Laboratory data

- Pb3(OH)2(CO3)2 (hydrocerussite): unit cell (lab-measured) a = 8.99 Å, c = 23.8 Å
- VPd3 (I4/mmm, TiAl3 type (DO22)): unit cell (lab-measured) a = 3.85 Å